Measured properties

Experiments find that ZnS (298 K) has a heat capacity of 46.02 J/(mol K).

Experiment gives HfN (Fm-3m, rock salt) a heat capacity of 40.4 J/(mol K).